formula, source, thermal conductivity [W/(cm K)]
TiN (300 K), measured, 0.2